Experimental results

Researchers measured Cu(OH)Cl (α, α-Cu(OH)Cl type) and found that its monoclinic angle β is 114.88 °.